By experiment, one obtains for Si (maximum, nominally undoped Si, for Li, 1473 K) a solid solubility of 7e+19 per cm³. By experiment, one obtains for Si (for Ag, 1573 K) a solid solubility of 1e+16 per cm³. Measurements on SiC (maximum, doped during sublimation growth, for Sc) yield a solid solubility of 3.2e+17 per cm³. Measurements on Si (maximum equilibrium, for Bi) yield a solid solubility of 8e+17 per cm³.